Laboratory data

Q: What melting point has been measured for CoB (Pnma, B27)?
A: 1460 °C.

Task: give the experimental result for PbBr2 (orthorhombic).
Answer: melting point 373 °C

Task: give the experimental result for CuInGeSe4 (incongruent).
Answer: melting point 810 °C

Q: What melting point has been measured for Cr5Al8 (incongruent)?
A: 1350 °C.

Q: What melting point has been measured for YC?
A: 1950 °C.

Q: What melting point has been measured for K3CrF6 (α)?
A: 1270 °C.

Task: give the experimental result for EuGa4 (incongruent).
Answer: melting point 970 °C

Task: give the experimental result for MgAl2O4 (spinel).
Answer: melting point 2130 °C

Task: give the experimental result for Fe2As.
Answer: melting point 919 °C

Q: What melting point has been measured for Co (freezing point, IPTS-68 scale)?
A: 1494 °C.

Task: give the experimental result for Pd (nitrogen gas thermometer scale).
Answer: melting point 1549.2 °C

Q: What melting point has been measured for Pt0.7976Ir0.2024?
A: 1815 °C.

Task: give the experimental result for CdIn2Te4 (incongruent).
Answer: melting point 785 °C

Task: give the experimental result for Y.
Answer: melting point 1510 °C

Task: give the experimental result for BBr3.
Answer: melting point -47.5 °C

Task: give the experimental result for LaS.
Answer: melting point 2330 °C

Task: give the experimental result for Re5Si3 (I4/mcm, D8m, W5Si3 type).
Answer: melting point 1920 °C

Task: give the experimental result for Y3Fe5O12 (Ia-3d, garnet, incongruent, peritectic to YFeO3 plus liquid, in air).
Answer: melting point 1555 °C

Q: What melting point has been measured for Mg2Sn?
A: 778 °C.

Q: What melting point has been measured for FeTiO3 (ilmenite, approximate)?
A: 1385 °C.

Task: give the experimental result for PtSi (Pnma, orthorhombic).
Answer: melting point 1230 °C

Q: What melting point has been measured for PbCrO4?
A: 844 °C.

Task: give the experimental result for Ga2O3 (β, approximate).
Answer: melting point 1800 °C

Task: give the experimental result for LiClO4 (rhombic).
Answer: melting point 236 °C

Q: What melting point has been measured for Cu2SiS3?
A: 925 °C.

Task: give the experimental result for YAlO3 (perovskite).
Answer: melting point 1917 °C

Task: give the experimental result for Tl4SnSe3 (congruent).
Answer: melting point 433 °C

Q: What melting point has been measured for Ce (δ (bcc))?
A: 798 °C.

Task: give the experimental result for YAlO3 (laser crystal, Nd-doped).
Answer: melting point 1870 °C

Q: What melting point has been measured for In (tetragonal)?
A: 156.4 °C.

Task: give the experimental result for KNa2.
Answer: melting point 7 °C

Q: What melting point has been measured for Mg2SiO4 (forsterite, congruent)?
A: 1890 °C.